Values from experiment

MgFe2O4 (spinel, Fe3+ on octahedral B site, 14 mol% Mg on A sites, for Fe) by measurement -> ordered moment 2.5 μB
NdOFeAs (low temperature, for Fe) by measurement -> ordered moment 0.25 μB
MnCr (Im-3m, disordered bcc, average over Mn and Cr atoms) by measurement -> ordered moment 0.7 μB
PuP (Fm-3m, NaCl type, for Pu) by measurement -> ordered moment 0.77 μB